Reported measurements

KBr (rocksalt) | measured | density 2.75 g/cm³
NaBeSb (P63/mmc, Ni2In type, directly measured density) | measured | density 3.71 g/cm³
FeTiO3 (rhombohedral, 298 K) | measured | density 4.72 g/cm³
Si (amorphous, 298 K) | measured | density 2.3 g/cm³
Nd2Si2O7 (type A (tetragonal), 293 K) | measured | density 5.38 g/cm³
In (273 K) | measured | density 7.36 g/cm³
Ta2AlC | measured | density 11.46 g/cm³
GaAs (1511 K) | measured | density 5.2 g/cm³
TiN (Fm-3m, B1, calculated from lattice constant) | measured | density 5.432 g/cm³
Er2S3 (monoclinic, theoretical density) | measured | density 6.21 g/cm³
Cu2HgI4 (cubic (dark brown)) | measured | density 6.102 g/cm³
Si3N4 (polycrystal, β) | measured | density 3.202 g/cm³